Reported measurements

Measurements on Bi0.5Sr0.4Pb0.1Fe0.5Cr0.25Nb0.25O3 (double perovskite) yield a Curie-Weiss temperature of 462 K. By experiment, one obtains for Co5(OH)8(H2O)2(NO3)2 (Curie-Weiss fit above 150 K) a Curie-Weiss temperature of -37 K. Measurements on YbMnO3 (hexagonal, Curie-Weiss fit above the Néel temperature TN1) yield a Curie-Weiss temperature of -219 K. By experiment, one obtains for YMnO3 (orthorhombic) a Curie-Weiss temperature of -67 K. By experiment, one obtains for La0.5Gd0.5TiO3 (Pnma) a Curie-Weiss temperature of -5.2 K. Measurements on GdFe4P12 (Im-3, filled skutterudite) yield a Curie-Weiss temperature of 17.5 K. By experiment, one obtains for Ti(H2O)6Cl3 a Curie-Weiss temperature of -22 K. By experiment, one obtains for CeSb (Fm-3m, NaCl type) a Curie-Weiss temperature of 8 K. By experiment, one obtains for Yb3Ga5O12 (Ia-3d, garnet, low-temperature fit with added temperature-independent term, corrected to spherical sample) a Curie-Weiss temperature of 0.048 K. Measurements on Mn27Si47 (fit over 50-110 K, possible second-phase effects) yield a Curie-Weiss temperature of 38 K. By experiment, one obtains for Pr2O3 (hexagonal) a Curie-Weiss temperature of -64 K. Measurements on CoCl2 (fit to data above 0 C) yield a Curie-Weiss temperature of 47.2 K. By experiment, one obtains for GdP (fit above 15 K) a Curie-Weiss temperature of 0 K. Measurements on Er yield a Curie-Weiss temperature of 41.6 K. By experiment, one obtains for Ce (γ, polycrystalline or average) a Curie-Weiss temperature of -50 K. By experiment, one obtains for Au0.9909Fe0.0091 (quenched spin-glass alloy, Curie-Weiss fit just above T0) a Curie-Weiss temperature of -2 K.